Values from experiment

MgAl2(SO4)4(H2O)22 (P2, at 589 nm, pickeringite, middle principal value) by measurement -> refractive index 1.48
Tb22Fe67Co11 (amorphous, film, at 780 nm) by measurement -> refractive index 3.2
Pt (at 200 nm, 298 K) by measurement -> refractive index 1.19
Ca3Mg(SiO4)2 (at 589 nm, least principal value) by measurement -> refractive index 1.708
Si (film, at 1064 nm, sputtered layer) by measurement -> refractive index 3.597
UO2MoO4(H2O)4 (at 589 nm, umohoite, least principal value) by measurement -> refractive index 1.66
Ca3Fe2Si3O12 (at 589 nm, andradite garnet (demantoid)) by measurement -> refractive index 1.89
AlF3(H2O)3 (P4/n, at 589 nm, rosenbergite, in the basal plane) by measurement -> refractive index 1.427